Laboratory data

GaAs (1e+17 carriers per cm³, 300 K) | lab-measured | spin-orbit splitting of the valence band 0.33 eV
Kr (Fm-3m, fcc) | lab-measured | spin-orbit splitting of the valence band 0.64 eV
InSb (F-43m, zinc blende, approximate, low temperature) | lab-measured | spin-orbit splitting of the valence band 0.8 eV
GaSb (F-43m, zincblende) | lab-measured | spin-orbit splitting of the valence band 0.74 eV
CdTe (F-43m, zinc blende) | lab-measured | spin-orbit splitting of the valence band 0.95 eV
ZnSe (cubic, 4.2 K) | lab-measured | spin-orbit splitting of the valence band 0.4 eV
InSb (low temperature) | lab-measured | spin-orbit splitting of the valence band 0.82 eV
CdSe (P63mc, wurtzite) | lab-measured | spin-orbit splitting of the valence band 0.432 eV
Ge | lab-measured | spin-orbit splitting of the valence band 0.289 eV
GaSb (F-43m, zincblende) | lab-measured | spin-orbit splitting of the valence band 0.765 eV
Mg2Ge | lab-measured | spin-orbit splitting of the valence band 0.2 eV
KF | lab-measured | spin-orbit splitting of the valence band 0.05 eV